Laboratory data

Measurements on Y (enthalpy of atomization at 298 K, 298 K) yield a cohesive energy of 431 kJ/mol.

By experiment, one obtains for Cr (enthalpy of atomisation at 298 K, from standard state, 298 K) a cohesive energy of 398 kJ/mol.

By experiment, one obtains for Ta (bcc, atomisation enthalpy at 298 K, 298 K) a cohesive energy of 781.6 kJ/mol.

Measurements on SnO (atomisation enthalpy at 298 K, 298 K) yield a cohesive energy of 837.1 kJ/mol.